Measured properties

In the laboratory, RbCl shows a cohesive energy of 3.3 eV per atom.